Laboratory data

## Al (fcc, 99.996% purity)
Measured results
melting point: 660.24 °C

## W
Measured results
melting point: 3383 °C

## CuSi0.17 (incongruent)
Measured results
melting point: 852 °C

## KAlSi3O8 (potassium feldspar, incongruent, onset, to leucite and silica-rich melt)
Measured results
melting point: 1150 °C

## PbGd2Te4 (incongruent)
Measured results
melting point: 1100 °C

## Fe3O4
Measured results
melting point: 1583 °C

## Rb2CrO4
Measured results
melting point: 980 °C

## P4O10 (stable form, triple point)
Measured results
melting point: 566 °C

## Ba3Al2O6
Measured results
melting point: 1750 °C

## Ra (bcc)
Measured results
melting point: 700 °C

## NbN (cubic)
Measured results
melting point: 2573 °C

## Y3Sc2Ga3O12 (Ia-3d, garnet, Nd,Cr-doped laser crystal)
Measured results
melting point: 1810 °C